Laboratory data

By experiment, one obtains for Mg (800 K) a resistivity of 12.8 μΩ cm.

Measurements on Ta (80 K) yield a resistivity of 2.62 μΩ cm.

By experiment, one obtains for MoTe2 (β, electrical conductivity, 298 K) a resistivity of 1000 μΩ cm.

Measurements on Y (1273 K) yield a resistivity of 190.6 μΩ cm.

By experiment, one obtains for Ba2FeReO6 (perovskite, 370 K) a resistivity of 1600 μΩ cm.

Measurements on Nb (Im-3m, bcc, 673 K) yield a resistivity of 31.04 μΩ cm.

By experiment, one obtains for Ni3B (298 K) a resistivity of 21 μΩ cm.

Measurements on (Ca80Al20)94.1Au5.9 (amorphous, metallic glass) yield a resistivity of 168 μΩ cm.

By experiment, one obtains for Cu0.9378Pd0.0622 (350 K) a resistivity of 7.41 μΩ cm.

By experiment, one obtains for Ni0.50Co0.50 (demagnetized state, 298 K) a resistivity of 24 μΩ cm.

Measurements on Ni (electrical conductivity) yield a resistivity of 7.69 μΩ cm.

Measurements on Al0.992Cu0.008 (polycrystal, solid solution, quenched from 500 C solution treatment, 293 K) yield a resistivity of 3.36 μΩ cm.